The bandgap of Si₃N₄ is 5.05 eV. MgSiN₂ is characterized by a bandgap of 5.6 eV.